Reported measurements

| composition | Curie-Weiss temperature [K], experimental |
|---|---|
| Gd3Ga5O12 (Ia-3d, garnet, 5 to 20 K) | -2.3 |
| Ag0.952Mn0.048 (approximate high-temperature Curie-Weiss fit, 753 to 893 K) | 93 |
| EuMnO3 (approximate, linear region near 70 K only) | -20 |
| Mn5N2 | -1070 |
| La0.79Ca0.21MnO3 (ceramic, Curie-Weiss fit 350-400 K) | 238 |
| (Ni0.99Fe0.01)79P13B8 (amorphous, from high-temperature susceptibility, corrected for Ni79P13B8 matrix) | 30 |
| Fe2O3 (Cr2O3 type) | -2000 |
| ErMn4Al8 (I4/mmm, ThMn12 type) | -2 |
| EuTe (Fm-3m, rock salt) | -4 |
| CePtSi | -47 |
| Ho | 85 |
| Gd2Sn2O7 (Fd-3m, pyrochlore, approximate) | -10 |
| Cd0.2Co0.9Ti0.1Fe1.8O4 (Fd-3m, spinel) | 719 |
| GdB6 | -66.5 |
| SrEr2S4 (Pnma, CaFe2O4 type) | -4 |
| MnSe (Fm-3m, NaCl type, approximate value) | -435 |